formula, source, spontaneous polarisation [μC/cm²]
"Ba0.25Sr0.75Nb2O6 (P4bm, 298 K)", measured, 17